compound	Poisson's ratio (measured)
C (diamond, natural diamond)	0.07
Ag (Fm-3m, fcc, annealed, 293 K)	0.364
BaF2	0.3
Fe0.9902Mo0.0098 (minor C, Si, Mn, 0.27% Ni impurities, 298 K)	0.28